Experimental results

| compound | formation enthalpy [kJ/mol], lab-measured |
|---|---|
| Li2O (298 K) | -596.9 |
| MgC2 (298 K) | 87.864 |
| K2SO4 (orthorhombic, 298 K) | -1438.5 |
| InCl2 (orthorhombic, 298 K) | -362.8 |
| AgNO3 (298.15 K) | -124.39 |
| Cr2O3 (298 K) | -1128 |
| Cr2O3 (298 K) | -1142 |
| AlF3(H2O)3 (298 K) | -2296 |
| TlIO3 (298 K) | -267 |
| LiClO4 (298 K) | -375.3 |
| KCl (cubic) | -437 |
| PbO (red tetragonal, 298 K) | -219.4 |
| LiNH2 (298 K) | -182 |
| Ag2C2O4 | -669 |
| BaF2 (298 K) | -1208 |
| Ni3C (298 K) | 38 |